## ClF2SbF6 (P-1, Sb(1) site, shortest, for Sb-F)
Measured results
bond length: 1.78 Å

## Ca6(SiO4)(Si3O10) (kilchoanite, average over silicate tetrahedra, for Si-O)
Measured results
bond length: 1.647 Å

## Nd0.8Sr0.2Mn0.8Co0.2O3 (Pnma, powder, orthorhombic perovskite, mixed Mn/Co site to O2, mean, freeze-dried sample, for Mn-O)
Measured results
bond length: 1.965 Å

## In3.3Mo15Se19 (shortest intracluster distance, for Mo-Mo)
Measured results
bond length: 2.66 Å

## NaNH4SeO4(H2O)2 (P212121, phase I, orthorhombic, shortest of four Se-O distances, for Se-O, 298 K)
Measured results
bond length: 1.591 Å

## Tl2Ba2CuO6.044 (Tl-2201, tetragonal, sample with Tc 58 K, for Cu-O)
Measured results
bond length: 1.9314 Å

## Pb (at the melting point, for Pb-Pb, 601 K)
Measured results
bond length: 3.54 Å

## Sr3SiO5 (P4/ncc, Sr(2)-O(1), shortest for Sr(2) site, for Sr-O)
Measured results
bond length: 2.56 Å

## BN (hexagonal, for B-N, 293 K)
Measured results
bond length: 1.446 Å

## Na2MnF5 (equatorial F, medium bond, first Mn site, for Mn-F)
Measured results
bond length: 1.872 Å

## K2Pt(CN)4Br0.3(H2O)3 (Pt-Pt spacing along chain, for Pt-Pt, along c)
Measured results
bond length: 2.89 Å

## NdFO (for Nd-F)
Measured results
bond length: 2.37 Å